[lab-measured] KFe(SO4)2(H2O)12 (cubic): density = 1.83 g/cm³
[lab-measured] LiBr (Fm-3m, NaCl structure, X-ray density, 298 K): density = 3.464 g/cm³
[lab-measured] Bi4Ge3O12 (I-43d, eulytite type): density = 7.12 g/cm³
[lab-measured] (NbO2)4P2O7 (obtained by heating to 1000 C): density = 4.047 g/cm³
[lab-measured] MgSO3(H2O)6 (hexagonal, 298 K): density = 1.72 g/cm³
[lab-measured] NH4N3 (solid): density = 1.35 g/cm³
[lab-measured] IBr (298 K): density = 4.42 g/cm³
[lab-measured] SrGe2O3S2 (monoclinic, calculated from X-ray cell): density = 3.882 g/cm³